{"formula": "AlN (ceramic, purity >99.5%)", "source": "measured", "thermal conductivity [W/(m K)]": 140}